Experimental results

Researchers measured BN (polycrystal, at 8.5 GHz, pyrolytic, density 2.14 g/cm3) and found that its static permittivity is 5.12. When Y2O3 (film, solution-processed, spin-coated, calcined at 300 °C) is measured, the static permittivity is 14.8. When Si3N4 (amorphous, film, plasma-enhanced CVD film, 1 Hz to 1 MHz) is measured, the static permittivity is 7. When Sr0.48Ba0.52Nb2O6 (along c) is measured, the static permittivity is 380. Researchers measured Al2O3 (ceramic, 99.5% Al2O3 ceramic, at 1 MHz) and found that its static permittivity is 10.6. Researchers measured CdS (hexagonal, constant stress, along c) and found that its static permittivity is 10.3. When Mg2SiO4 (ceramic, forsterite) is measured, the static permittivity is 7. Researchers measured CaNb2O6 (ceramic, at microwave frequencies) and found that its static permittivity is 17.3. Researchers measured Ba4.2(Sm0.7La0.3)9.2Ti18O54 (ceramic, microwave frequency) and found that its static permittivity is 88. When Pb(Zr0.95Ti0.05)O3 (R3c, ceramic, rhombohedral R3c, poled, at 1 kHz, doped with about 2% Nb, 298 K) is measured, the static permittivity is 295. When UO2 (at 0.3 MHz, 298 K) is measured, the static permittivity is 24. When Ta2O5 (film, film anodised from nitrogen-containing Ta) is measured, the static permittivity is 27. When Al2O3 (sapphire, microwave, typical value, in the basal plane, 77 K) is measured, the static permittivity is 9.4. Researchers measured BaTiO3 (unclamped, 100 kHz, along c, 298 K) and found that its static permittivity is 150. Researchers measured Ba0.4Sr0.6TiO3 (film, at 1 MHz, annealed, on LaAlO3, 300 K) and found that its static permittivity is 4660. Researchers measured BaLa4Ti4O15 (at microwave frequency) and found that its static permittivity is 45. When LiH3(SeO3)2 (component 11, 298 K) is measured, the static permittivity is 13. When MgO (at 1 MHz, 293 K) is measured, the static permittivity is 9.69. Researchers measured BaTiO3 (tetragonal 4mm, clamped, along c) and found that its static permittivity is 60. Researchers measured TmSe0.45Te0.55 (Fm-3m, rocksalt, from reflectivity extrapolated to zero frequency) and found that its static permittivity is 34. Researchers measured LuNbO4 (ceramic, microwave frequency (GHz)) and found that its static permittivity is 17.4. When C (Fd-3m, diamond, CVD) is measured, the static permittivity is 5.7. Researchers measured Ba2Ti9O20 (ceramic, microwave, dielectric resonator material) and found that its static permittivity is 40. Researchers measured Pb0.98Bi0.02Zr0.49Ti0.49Zn0.01Mn0.01O3 (ceramic, poled, eps33 at constant stress) and found that its static permittivity is 1000. Researchers measured CuFe2O4 (at 172.5 MHz, tan delta 0.212) and found that its static permittivity is 11.1. When RbCl (Fm-3m, B1, at 0.86 MHz) is measured, the static permittivity is 4.95. When Ca4Ta2O9 (ceramic, microwave frequency) is measured, the static permittivity is 22. When AlN (along c) is measured, the static permittivity is 9.32. When CaTiO3 (ceramic, at 10 kHz, pellet sintered at 1100 C, powder from combustion, 298 K) is measured, the static permittivity is 128. Researchers measured Ca0.58Nd0.28TiO3 (ceramic, at 7 GHz) and found that its static permittivity is 93. Researchers measured K2Zn(SO4)2(H2O)6 (along b) and found that its static permittivity is 6.42. Researchers measured Bi12GeO20 (unclamped) and found that its static permittivity is 40.